When Ge (diamond structure, along [111], 298 K) is measured, the Young's modulus is 154 GPa.

When GaP (along [011]) is measured, the Young's modulus is 144.7 GPa.

Researchers measured SiC (ceramic) and found that its Young's modulus is 462 GPa.

When U (298 K) is measured, the Young's modulus is 210 GPa.